Laboratory data

compound, source, resistivity [μΩ cm]
"V (bcc, 300 K)", experimental, 20
"MoSi2 (tetragonal, 298 K)", experimental, 25
"TaSi2 (bulk material, depends strongly on preparation)", experimental, 38
"Al (electrical conductivity, 293 K)", experimental, 2.8
"ThPt4Ge12 (Im-3, filled skutterudite, approximate value, 298 K)", experimental, 145
"In (pure, annealed, 273 K)", experimental, 8.4
TiC, experimental, 68.2
"Ta (Im-3m, bcc, 2000 K)", experimental, 78.9
"HfN (Fm-3m, NaCl type)", experimental, 26
"TiB2 (16.5 and 90 deg orientation to growth axis, 298 K)", experimental, 6.7
"Ti2GeC (MAX phase, residual resistivity ratio 3.2, 300 K)", experimental, 30
Cu0.55Ni0.45 (293 K), experimental, 49
Ti2AlC (300 K), experimental, 23
"Sb (rhombohedral, 273 K)", experimental, 37
Ni (80 K), experimental, 0.545
"LaS (Fm-3m, NaCl type)", experimental, 30
Al (fcc), experimental, 2.66
TiC (cubic), experimental, 52.5
"Ag (Fm-3m, fcc, 99.999% pure or purer bulk, 500 K)", experimental, 2.875
"Ni (Fm-3m, fcc, 293 K)", experimental, 6.9
Fe0.532Ni0.468 (composition converted from nominal wt% Ni), experimental, 48
Pb (298 K), experimental, 21.5
"Ho (polycrystal, 77 K)", experimental, 36
"TaSi2 (film, co-deposited near-stoichiometric polycrystalline film, annealed above 700 C, 298 K)", experimental, 40